Laboratory data

[measured] Si (cobalt-related trap, for Co): defect level below the conduction band = 0.4 eV
[measured] Si (donor, interstitial, for Li): defect level below the conduction band = 0.03 eV
[measured] Si (donor, substitutional on Si site, for P): defect level below the conduction band = 0.044 eV
[measured] Si (donor, isolated interstitial hydrogen, for H): defect level below the conduction band = 0.16 eV
[measured] CdTe (donor, extrapolated to infinite dilution, for Cl): defect level below the conduction band = 0.014 eV
[measured] Si (for Hg): defect level below the conduction band = 0.31 eV
[measured] Si (complex with two hydrogen atoms, for Ir-H complex): defect level below the conduction band = 0.45 eV
[measured] GaP (F-43m, zincblende, recombination centre, Zn on Ga site, O on P site, for Zn-O pair): defect level below the conduction band = 0.3 eV
[measured] Si0.975Ge0.025 (double negative charge state, n-type, proton irradiated, for Ge-vacancy pair): defect level below the conduction band = 0.29 eV
[measured] GaP (F-43m, donor, for Li): defect level below the conduction band = 0.091 eV
[measured] CaAl4O7 (3+ ground state, optical photoionization threshold, for Ce): defect level below the conduction band = 3.8 eV
[measured] Si (for Au): defect level below the conduction band = 0.83 eV
[measured] KBr (thermal trap depth, x-rayed, peak at -130 C, for F' centre (anion vacancy with two electrons)): defect level below the conduction band = 0.32 eV
[measured] SiC (6H, electron trap T3, quasi-cubic site, n-type N-doped, DLTS activation energy, tentative assignment, for silicon vacancy-nitrogen complex): defect level below the conduction band = 0.67 eV
[measured] Si (for Ag): defect level below the conduction band = 0.51 eV
[measured] Si (-/0 transition, for Si interstitial): defect level below the conduction band = 0.39 eV